Measurements on Tb (293 K) yield a density of 8230 kg/m³.
Measurements on Tb (α, 297 K) yield a density of 8230 kg/m³.
By experiment, one obtains for Gd2Si2O7 (P-1, 293 K) a density of 5820 kg/m³.
By experiment, one obtains for Al (polycrystal, 99.5% commercial purity, as cast) a density of 2700 kg/m³.
By experiment, one obtains for Ni3(OH)6(H2O)2 (P-31m, α) a density of 2520 kg/m³.
By experiment, one obtains for Cu (99.9% purity, 293 K) a density of 8900 kg/m³.
Measurements on Si (diamond cubic, 300 K) yield a density of 2330 kg/m³.
By experiment, one obtains for PH4I (tetragonal, 298 K) a density of 2860 kg/m³.
Measurements on Ag yield a density of 10600 kg/m³.
Measurements on Pr (hcp) yield a density of 6800 kg/m³.
By experiment, one obtains for Os (1000 K) a density of 22200 kg/m³.
Measurements on B4C (B4C type) yield a density of 2510 kg/m³.
Measurements on Th (α, 1000 K) yield a density of 11400 kg/m³.
Measurements on U (α, 700 K) yield a density of 18600 kg/m³.
Measurements on Al2O3 (ceramic, 99.8% alumina) yield a density of 3970 kg/m³.
Measurements on LiH (900 K) yield a density of 702 kg/m³.